As measured, Bi0.85Sm0.15FeO3 (ceramic, X-ray density, nominal composition, minor impurity phases present) is found to have a density of 8.34 g/cm³.
As measured, Hg4In2Se3Cl8 (orthorhombic) is found to have a density of 5.469 g/cm³.
MnS (alabandite) was studied experimentally, and its density equals 4.0546 g/cm³.
KAlSi3O8 (orthoclase, specific gravity) was studied experimentally, and its density equals 2.6 g/cm³.
As measured, Ag3AuTe2 (petzite, cubic) is found to have a density of 8.7 g/cm³.
HgS (metacinnabar) was studied experimentally, and its density equals 7.712 g/cm³.
Hg3S2SiF6 (β, hexagonal, calculated from lattice parameters) was studied experimentally, and its density equals 6.82 g/cm³.
As measured, TlYTe2 (R-3m, α-NaFeO2 type) is found to have a density of 6.49 g/cm³.
As measured, Cu6Pb2AgBi11S22 (P21/m, paderaite, X-ray density) is found to have a density of 6.91 g/cm³.
LuAlO3 (Ce-activated, 298 K) was studied experimentally, and its density equals 8.4 g/cm³.
CdHg(SCN)4 (I-4) was studied experimentally, and its density equals 3.3 g/cm³.
As measured, TlSe (I4/mcm, tetragonal) is found to have a density of 8.2 g/cm³.
Al (near STP) was studied experimentally, and its density equals 2.698 g/cm³.
La3Ga5SiO14 (Nd-doped laser crystal) was studied experimentally, and its density equals 5.754 g/cm³.
Fe3O4 (Fd-3m, magnetite, mineral specific gravity) was studied experimentally, and its density equals 5.18 g/cm³.
Li (Im-3m, bcc, 273 K) was studied experimentally, and its density equals 0.539 g/cm³.
Ni2Si (orthorhombic) was studied experimentally, and its density equals 7.23 g/cm³.
As measured, GaAs (F-43m, zincblende) is found to have a density of 5.36 g/cm³.
As measured, PbF2 is found to have a density of 8.45 g/cm³.
As measured, Fe2(SeO3)3(H2O)6 (mandarinoite) is found to have a density of 2.93 g/cm³.
As measured, Ba3SiSe5 (orthorhombic, calculated from X-ray cell) is found to have a density of 5.035 g/cm³.
As measured, CrN (fcc) is found to have a density of 6.1 g/cm³.
Rb2CrO4 (orthorhombic) was studied experimentally, and its density equals 3.52 g/cm³.
As measured, NaNO3 (R-3c, nitratine) is found to have a density of 2.3 g/cm³.
As measured, MoB2 (rhomb) is found to have a density of 7.12 g/cm³.
As measured, Y6Si2.5S14 (Dy6Ge2.5S14 type, X-ray density) is found to have a density of 3.73 g/cm³.
PbMnO2(OH) (P2/c, quenselite, from X-ray cell) was studied experimentally, and its density equals 7.07 g/cm³.
As measured, (NH4)2MoO3F2 (P212121, orthorhombic) is found to have a density of 2.73 g/cm³.
As measured, Nb (polycrystal, 99.2 wt% Nb, 0.3 wt% Ta) is found to have a density of 8.54 g/cm³.
As measured, FeS2 (Pa-3, pyrite) is found to have a density of 5.05 g/cm³.
As measured, Sb (given as specific gravity) is found to have a density of 6.6 g/cm³.
Al3Ta (given as specific gravity) was studied experimentally, and its density equals 7.02 g/cm³.